Experimental results

By experiment, one obtains for Sr(Ni0.33Nb0.67)O3 (perovskite-type) a density of 5.692 g/cm³. By experiment, one obtains for Ga3Cl7 (Pna21) a density of 2.74 g/cm³. By experiment, one obtains for Fe3Al (ordered bcc) a density of 6.67 g/cm³. By experiment, one obtains for TiC (film, fcc) a density of 4.9 g/cm³. Measurements on PrBr3 (Ce-doped) yield a density of 5.3 g/cm³. Measurements on Cu2CoGeS4 (tetragonal, X-ray density) yield a density of 4.348 g/cm³. By experiment, one obtains for Ag (film, electrodeposited, no additive) a density of 10.502 g/cm³. Measurements on CsTi(SO4)2(H2O)12 (alum) yield a density of 2.019 g/cm³. Measurements on NaMg2Al(Al2Si2O10)(OH)2 (C2/c, preiswerkite-2M1) yield a density of 2.94 g/cm³. By experiment, one obtains for Na2SeO3 (P21/c, monoclinic) a density of 3.4 g/cm³. Measurements on Pb(Mg0.33Nb0.67)O3 (perovskite-type) yield a density of 8.187 g/cm³. By experiment, one obtains for Al2SiO4F2 (topaz, rounded specific gravity of mineral) a density of 3.5 g/cm³. By experiment, one obtains for Na2MgAlF7 (Imma, weberite, calculated from X-ray cell) a density of 2.948 g/cm³. By experiment, one obtains for Sc2(SO4)3 a density of 2.579 g/cm³. By experiment, one obtains for Lu3Al5O12 (garnet) a density of 6.67 g/cm³. By experiment, one obtains for Ti2S3 a density of 3.52 g/cm³. By experiment, one obtains for Ag3.91Ba6Sn4.02S16 (cubic) a density of 4.639 g/cm³. Measurements on Ho(OH)3 yield a density of 6.02 g/cm³. Measurements on K4Ce(SO4)4(H2O)3 (298 K) yield a density of 2.73 g/cm³. By experiment, one obtains for CaBe(PO4)(OH) (hydroxylherderite, mineral specific gravity) a density of 2.94 g/cm³. Measurements on K2FeCl5(H2O) (erythrosiderite) yield a density of 2.372 g/cm³. Measurements on CaSn(BO3)2 (nordenskioeldine, specific gravity of natural mineral) yield a density of 4.2 g/cm³. By experiment, one obtains for MnCO3(H2O) (277 K) a density of 3.13 g/cm³. Measurements on UN2 (Fm-3m, CaF2 type) yield a density of 11.73 g/cm³.